Q: What formation enthalpy has been measured for Ni7S6 (298 K)?
A: -133.5 kcal/mol.